Reported measurements

[experimental] CeFe2H4 (nominal hydrogen content, 4.2 K): saturation moment per atom = 0.591 μB